Reported measurements

Task: give the experimental result for Ba3BP3O12 (orthorhombic).
Answer: unit cell a = 7.07 Å, b = 14.27 Å, c = 22.16 Å

Task: give the experimental result for Pu (α, primitive monoclinic, 294 K).
Answer: unit cell a = 6.183 Å, b = 4.822 Å, c = 10.963 Å

Q: What unit cell has been measured for BePd (cP2)?
A: a = 2.82 Å.

Q: What unit cell has been measured for Cr3Si (Pm-3n, A15)?
A: a = 4.558 Å.